{"formula": "C (P63/mmc, graphite, in the basal plane, 298 K)", "source": "measured", "Young's modulus [GPa]": 1020}
{"formula": "Cu (pure, annealed)", "source": "measured", "Young's modulus [GPa]": 124}
{"formula": "TiAl (γ, ordered tetragonal)", "source": "measured", "Young's modulus [GPa]": 175.6}
{"formula": "Ni (polycrystal, commercial purity (N02200), 298 K)", "source": "measured", "Young's modulus [GPa]": 207}
{"formula": "Ni (polycrystal, drawn rod)", "source": "measured", "Young's modulus [GPa]": 201.43}
{"formula": "PbSe (polycrystal)", "source": "measured", "Young's modulus [GPa]": 64.3}
{"formula": "Gd (α, 298 K)", "source": "measured", "Young's modulus [GPa]": 54.8}
{"formula": "SnTe", "source": "measured", "Young's modulus [GPa]": 51.2}
{"formula": "Al (Fm-3m, polycrystal, fcc, random crystal orientations)", "source": "measured", "Young's modulus [GPa]": 68.9}
{"formula": "C (diamond, 298 K)", "source": "measured", "Young's modulus [GPa]": 1000}
{"formula": "Si1.8Al4.2O4.2N3.8 (ceramic, β-Sialon)", "source": "measured", "Young's modulus [GPa]": 200}
{"formula": "Ti (polycrystal, commercial purity, grade 2, tensile, 573 K)", "source": "measured", "Young's modulus [GPa]": 79}
{"formula": "SiC (ceramic, density 3.22 g/cm3)", "source": "measured", "Young's modulus [GPa]": 453}
{"formula": "Al (fcc, along [111], 298 K)", "source": "measured", "Young's modulus [GPa]": 75.84}
{"formula": "SiC (ceramic, ceramic grade SiC-1)", "source": "measured", "Young's modulus [GPa]": 430}
{"formula": "Al (pure, soft)", "source": "measured", "Young's modulus [GPa]": 72}
{"formula": "Si3N4 (ceramic, commercial grade NC 132)", "source": "measured", "Young's modulus [GPa]": 319.9}
{"formula": "W (wire, tensile, along wire axis)", "source": "measured", "Young's modulus [GPa]": 407}
{"formula": "Co0.4930Al0.5030 (Pm-3m, polycrystal, B2, 783 K)", "source": "measured", "Young's modulus [GPa]": 263}
{"formula": "WC", "source": "measured", "Young's modulus [GPa]": 695}
{"formula": "TiC (cubic face-centered)", "source": "measured", "Young's modulus [GPa]": 460}
{"formula": "SiO2 (amorphous, film, sputter deposited)", "source": "measured", "Young's modulus [GPa]": 92}
{"formula": "W (cubic, 298 K)", "source": "measured", "Young's modulus [GPa]": 409.83}
{"formula": "Al2O3 (α, long fibre, about 10 um diameter)", "source": "measured", "Young's modulus [GPa]": 385}